Measured properties

formula & method & melting point [°C] \\
\hline
TiO & experiment & 1722 \\
Zr3Si2 & experiment & 2215 \\
SiHBr3 & experiment & -73.4 \\
(HClO4)2(H2O)5 (solid) & experiment & -33.1 \\